Experimental results

formula & method & linear thermal expansion coefficient [10⁻⁶/K] \\
\hline
GaSb (300 K) & experiment & 6.5 \\
Pu (γ, orthorhombic, along a, 483 to 583 K) & experiment & -20 \\
SiC (hexagonal, 300 K) & experiment & 2.9 \\
Mg2SiO4 (olivine, mean over high-temperature range, along b) & experiment & 15.4 \\
Os (hcp, 294 K) & experiment & 5.76 \\
VC (Fm-3m, B1 (NaCl), MC_x) & experiment & 7.3 \\
PrCoO3 (approximate value, 1273 K) & experiment & 21 \\
Pd (600 K) & experiment & 13.6 \\
Si3N4 (P31c, α, along c, 273 to 1273 K) & experiment & 3.7 \\
Al2O3 (sapphire, in the basal plane, 293 K) & experiment & 5.06 \\
ThO2 (293 K) & experiment & 8.43 \\
CdS (wurtzite, in the basal plane, 298 K) & experiment & 5 \\
Al2SiO5 (sillimanite, along a, 298 to 1073 K) & experiment & 1.6 \\
ThO2 (cubic, 293 to 1073 K) & experiment & 9.2 \\
Ge (cubic, 1000 K) & experiment & 7.6 \\
KI (20 K) & experiment & 4.6 \\